LaMn2Ge2 | measured | Curie-Weiss temperature 270 K
CaLaBaCu2.79Fe0.21O7 (Curie-Weiss fit 80-300 K with constant term) | measured | Curie-Weiss temperature -7.44 K